## Al (fcc, derived from measured single-crystal elastic constants, 298 K)
Experimental results
bulk modulus: 77 GPa

## Sn (commercial purity)
Experimental results
bulk modulus: 52 GPa

## MgSi2O4(OH)2 (phase D, equation-of-state fit below the hardening near 40 GPa)
Experimental results
bulk modulus: 173 GPa

## Al4.68Si1.32O9.66 (Pbam, ceramic, mullite, 0.6% porosity)
Experimental results
bulk modulus: 168.9 GPa

## CuGaTe2
Experimental results
bulk modulus: 44 GPa

## ZnCl2 (low-pressure phase)
Experimental results
bulk modulus: 15.1 GPa

## Mg3.41Al1.18Si3.41O12 (majorite-pyrope garnet, adiabatic, 298 K)
Experimental results
bulk modulus: 164 GPa

## Mo (Im-3m, bcc, 298 K)
Experimental results
bulk modulus: 262 GPa

## Dy (P63/mmc, α, hcp, 300 K)
Experimental results
bulk modulus: 40.5 GPa

## NaBr (adiabatic)
Experimental results
bulk modulus: 19.6 GPa

## KCl (isothermal, 100 K)
Experimental results
bulk modulus: 19.3 GPa

## Al (80 K)
Experimental results
bulk modulus: 79.2 GPa

## Cu (cubic, adiabatic, 298 K)
Experimental results
bulk modulus: 137.3 GPa

## Ca3Al2(SiO4)3 (grossular garnet, isothermal, 300 K)
Experimental results
bulk modulus: 166.6 GPa

## NaCl (halite, adiabatic, from single-crystal constants, 298 K)
Experimental results
bulk modulus: 24.9 GPa

## MnSnO3 (powder, perovskite, high-pressure phase, extrapolated to zero pressure)
Experimental results
bulk modulus: 196 GPa

## CaCO3 (R-3c, calcite, 500 K)
Experimental results
bulk modulus: 67.9 GPa

## Mg3Al2Si3O12 (Ia-3d, pyrope)
Experimental results
bulk modulus: 172.8 GPa

## Ca(OH)2
Experimental results
bulk modulus: 33 GPa

## AgGaS2
Experimental results
bulk modulus: 66.8 GPa

## SrSO4 (celestite)
Experimental results
bulk modulus: 82.5 GPa

## W (at low temperature)
Experimental results
bulk modulus: 314 GPa

## PbSe (cubic, from single-crystal elastic constants)
Experimental results
bulk modulus: 47.7 GPa

## PdCoO2 (delafossite, 3rd-order Birch-Murnaghan fit)
Experimental results
bulk modulus: 224 GPa

## Ca6Al2(SO4)3(OH)12(H2O)26 (ettringite)
Experimental results
bulk modulus: 27.3 GPa

## CaMgSiO4 (Pnma, monticellite, 300 K)
Experimental results
bulk modulus: 113 GPa

## Pb (Murnaghan equation of state, 80 K)
Experimental results
bulk modulus: 45.4 GPa

## VN (Fm-3m, film, B1, film on MgO substrate, may not reflect bulk value)
Experimental results
bulk modulus: 268 GPa

## Al2O3
Experimental results
bulk modulus: 250 GPa

## CaWO4 (tetragonal, Hill average of measured adiabatic single-crystal elastic constants, 293 K)
Experimental results
bulk modulus: 80.54 GPa

## NH4Cl (solid, from single-crystal elastic constants, cubic, 155 K)
Experimental results
bulk modulus: 25.7 GPa

## MgAl7O11.5 (Fd-3m, spinel, adiabatic, 298 K)
Experimental results
bulk modulus: 206.3 GPa